Values from experiment

formula, source, unit cell
"ZrCr2 (Fd-3m, C15)", lab-measured, a = 7.195 Å
AgInGeSe4 (orthorhombic), lab-measured, a = 17.5 Å
BaThO3 (cubic), lab-measured, a = 4.497 Å
CuLi2Fe(CN)6 (J2_1 or related cubic structure), lab-measured, a = 9.98 Å